Measured properties

Rb0.61Mn(Fe(CN)6)0.87(H2O)1.7 (Fm-3m, cubic, for C-N, 93.1 K) by measurement -> bond length 1.1652 Å
UPt4Ge12 (Im-3, filled skutterudite, for U-Ge) by measurement -> bond length 3.2927 Å
La2Mo2O9 (P213, β, Mo-O(2) bond, partially occupied site, for Mo-O) by measurement -> bond length 1.773 Å
HoSe (Fm-3m, NaCl type (B1), for Ho-Se) by measurement -> bond length 2.84 Å
Ca1.47Eu0.03Si9Al2.91B0.09N16 (P31c, powder, α-SiAlON, shortest of seven Ca-N distances, site shared with 2% Eu, for Ca-N) by measurement -> bond length 2.395 Å
BaAl2Si2O8 (celsian, tetrahedron mean, site Si 0000, for Si-O) by measurement -> bond length 1.637 Å
InI (orthorhombic, for In-I) by measurement -> bond length 3.23 Å
Lu2O3 (Ia-3, Tl2O3 type, for Lu-O) by measurement -> bond length 2.21 Å
BeTe (F-43m, sphalerite (B3), for Be-Te) by measurement -> bond length 2.436 Å
Te (α-Se type, within the chain, for Te-Te) by measurement -> bond length 2.83 Å
Mg28Ge10O48 (Pbam, Mg(3)-O(7), for Mg-O) by measurement -> bond length 2.221 Å
Ca2NBr (R-3m, for Ca-N) by measurement -> bond length 2.5 Å
Xe (solid, given as atomic diameter in crystal, for Xe-Xe) by measurement -> bond length 4.36 Å
Pr2Si2O7 (RE Di A, mean over 7-coordinated Pr site, for Pr-O) by measurement -> bond length 2.48 Å
ZnSe (deduced from lattice constant, for Zn-Se) by measurement -> bond length 2.454 Å
AlSb (for Al-Sb) by measurement -> bond length 2.657 Å
Bi2STe2 (hR5, for Bi-S) by measurement -> bond length 3.06 Å
(Hg2)3(AsO4)2 (for Hg-Hg) by measurement -> bond length 2.535 Å
Br2 (solid, intramolecular distance in the solid, for Br-Br) by measurement -> bond length 2.27 Å
RbBr (Fm-3m, NaCl type, for Rb-Br) by measurement -> bond length 3.42 Å
BaThO3 (perovskite, for Ba-O) by measurement -> bond length 3.16 Å
TiO2 (P42/mnm, rutile, the other two bonds, for Ti-O) by measurement -> bond length 1.984 Å
Cs2S6 (4th bond along S6 chain, for S-S) by measurement -> bond length 2.12 Å
CaMgSi2O6 (C2/c, diopside, mean, for Ca-O) by measurement -> bond length 2.5 Å